Experiment gives LaB6 ((110) face, load 5 N, melt-grown, 298 K) a Knoop hardness of 15.2 GPa.
Experiment gives Mg0.78Al0.75B14 (ceramic, hot pressed, 1 kg load, 3.9 wt% spinel and 0.5 wt% Al present) a Knoop hardness of 18.8 GPa.
Experiment gives C (Fd-3m, (001) face, diamond, type I, load 4.9 N, along [100], 298 K) a Knoop hardness of 96.04 GPa.